As measured, SrFe0.8Co0.2O2.75 (powder, monoclinic vacancy-ordered perovskite, 298 K) is found to have a unit cell of a = 10.98 Å, b = 7.67 Å, c = 5.47 Å.

As measured, Na2(H2O)4BeSi4O10 (nabesite) is found to have a unit cell of a = 9.72 Å, b = 10.14 Å, c = 12.03 Å.